By experiment, one obtains for Cr (for V, 1595 to 2041 K) an activation energy of diffusion of 419 kJ/mol.